compound & method & saturation magnetisation [T] \\
\hline
Gd2Co17 (R-3m, Th2Zn17 type, 298 K) & experiment & 0.73 \\
Y3Fe5O12 (garnet, saturation flux density) & experiment & 0.175 \\
FeCoNi (polycrystal) & experiment & 1.316 \\
Fe0.562Ni0.438 (45 wt% Ni, soft magnetic alloy) & experiment & 1.6 \\
FePt (bulk) & experiment & 1.382 \\
Co (along [0001], 286.61 K) & experiment & 1.818 \\
Fe2.4Ti0.6O4 (Fd-3m, titanomagnetite, inverse spinel) & experiment & 0.157 \\
CeFe11TiN1.6 (tetragonal) & experiment & 1.38 \\